{"formula": "SnS2 (R-3m, 18R)", "source": "measured", "unit cell": "a = 3.65 Å, c = 53.12 Å"}
{"formula": "Nd2(SO4)3 (monoclinic, B2/b setting, unique axis c, gamma = 109.78 deg)", "source": "measured", "unit cell": "a = 21.72 Å, b = 6.9 Å, c = 6.67 Å"}
{"formula": "CuI", "source": "measured", "unit cell": "a = 6.05 Å"}
{"formula": "BaAl2Si3O10(H2O)4 (edingtonite, orthorhombic variety)", "source": "measured", "unit cell": "b = 9.66 Å"}
{"formula": "Fe0.64Mn0.36 (Fm-3m, polycrystal, austenite (γ), fcc, swaged and quenched, 96.4 wt% austenite)", "source": "measured", "unit cell": "a = 3.57 Å"}
{"formula": "MgB3O3(OH)5(H2O)5 (kurnakovite)", "source": "measured", "unit cell": "a = 8.34 Å, b = 10.59 Å, c = 6.44 Å"}
{"formula": "CrSe (P63/mmc, NiAs type)", "source": "measured", "unit cell": "a = 3.69 Å, c = 6.05 Å"}
{"formula": "KTa(P2O7)(PO3)2", "source": "measured", "unit cell": "a = 7.04 Å, b = 8.4 Å, c = 17.49 Å"}
{"formula": "CuGa2 (θ, ~C38 tetragonal)", "source": "measured", "unit cell": "a = 2.83 Å, c = 5.84 Å"}
{"formula": "LaFeO3 (powder, orthorhombic perovskite)", "source": "measured", "unit cell": "b = 7.85 Å"}
{"formula": "Mn1.90Cu0.10Sb (P4/nmm, Cu2Sb type, ferrimagnetic state at exchange inversion temperature, 191 K)", "source": "measured", "unit cell": "c = 6.52 Å"}
{"formula": "Co10.33Al24.67Si7 (τ7)", "source": "measured", "unit cell": "a = 13.85 Å, b = 23.05 Å, c = 7.34 Å"}